Researchers measured Fe2F5(H2O)7 (Fe(III) site, Fe(H2O)F5, for Fe, 300 K) and found that its quadrupole splitting is 0.59 mm/s.
Researchers measured Zn0.7Mg0.15Fe0.15Al2O4 (spinel, tetrahedral Fe2+, 13% component, for Fe, 298 K) and found that its quadrupole splitting is 0.81 mm/s.
Researchers measured AuBr (liquid helium temperature, for Au) and found that its quadrupole splitting is 4.2 mm/s.
When FeOOH (C2/m, akaganeite (β), first of two fitted doublets, for Fe, 298 K) is measured, the quadrupole splitting is 0.55 mm/s.
When K2Sr(FeO4)2 (for Fe, 298 K) is measured, the quadrupole splitting is 0.14 mm/s.
When Cu3(Fe(CN)6)2 (for Fe, 298 K) is measured, the quadrupole splitting is 0.48 mm/s.
When SnF2 (α, for Sn, 298 K) is measured, the quadrupole splitting is 1.53 mm/s.
When CeFe4P12 (Im-3, filled skutterudite, for Fe, 300 K) is measured, the quadrupole splitting is 0.38 mm/s.
Researchers measured Zr50Fe50 (amorphous, film, average of distribution, vapor deposited, for Fe, 298 K) and found that its quadrupole splitting is 0.35 mm/s.
Researchers measured Cu0.5Co0.5Fe1.95Gd0.05O4 (powder, spinel, A site, magnetic sextet, for Fe, 298 K) and found that its quadrupole splitting is 0.018 mm/s.
When YBa2Cu2.94Fe0.06O7 (powder, second of three doublets; oxygen content 7-delta, for Fe, 300 K) is measured, the quadrupole splitting is 1.22 mm/s.
When FeS2 (Pa-3, pyrite, natural mineral, for Fe) is measured, the quadrupole splitting is 0.63 mm/s.
When Cs2(AuBr2)(AuCl4) (powder, Au(III) site, for Au, 16 K) is measured, the quadrupole splitting is 0.92 mm/s.
When FeN0.098 (Fm-3m, austenite, Fe with one nearest N (random-model fit), for Fe) is measured, the quadrupole splitting is 0.25 mm/s.
Researchers measured Fe2O3 (γ, for Fe, 300 K) and found that its quadrupole splitting is 0.053 mm/s.
Researchers measured Fe0.95O (wüstite, octahedral Fe2+, 43% component, model-dependent fit, for Fe, 298 K) and found that its quadrupole splitting is 0.22 mm/s.
Researchers measured ErRh4B4 (57Co/57Fe impurity, higher concentration, sample A, for Fe, 4 K) and found that its quadrupole splitting is 0.523 mm/s.
When Fe0.9Mn0.1PO4 (Pnma, η (heterosite), for Fe, 298 K) is measured, the quadrupole splitting is 1.502 mm/s.
Researchers measured RuBr3 (half e2qQ of the excited state, for Ru, 4.2 K) and found that its quadrupole splitting is 0.65 mm/s.
Researchers measured TbMn6Sn5.4Ga0.6 (Sn-2e site, moments along c, for Sn, 167 K) and found that its quadrupole splitting is 0.21 mm/s.
When FeS2 (Pa-3, pyrite, for Fe) is measured, the quadrupole splitting is 0.63 mm/s.
When SnO2 (for Sn) is measured, the quadrupole splitting is 0.53 mm/s.
When Cs2FeF5 (powder, for Fe, 300 K) is measured, the quadrupole splitting is 0.83 mm/s.
Researchers measured LiSn (1a site, for Sn, 298 K) and found that its quadrupole splitting is 1.09 mm/s.
When Ba0.75Ca0.25Fe10.8Zn0.6Ti0.6O19 (powder, magnetoplumbite, 2b site, for Fe, 298 K) is measured, the quadrupole splitting is 1.77 mm/s.
When K2Os(CN)5NO(H2O) (189Os 69.6 keV transition, given as e2qQ/4 of the 3/2 ground state, for Os) is measured, the quadrupole splitting is 1.1 mm/s.
Researchers measured Ca2Al2FeSi3O12(OH) (epidote, Fe3+, for Fe) and found that its quadrupole splitting is 2.15 mm/s.
Researchers measured Ti0.85Fe0.15O2 (P42/mnm, polycrystal, rutile, Fe2+ doublet, for Fe, 92 K) and found that its quadrupole splitting is 2.6 mm/s.
When Ba2FeS3 (for Fe, 300 K) is measured, the quadrupole splitting is 2.56 mm/s.
Researchers measured Y2Fe14B (4c site, for Fe, 298 K) and found that its quadrupole splitting is 0.48 mm/s.
When CoFe2O4 (powder, B (octahedral) site, 200-500 nm particles, for Fe, 298 K) is measured, the quadrupole splitting is 0.01 mm/s.
Researchers measured TlAsSe2 (Sn impurity probe, for Sn, 80 K) and found that its quadrupole splitting is 0.4 mm/s.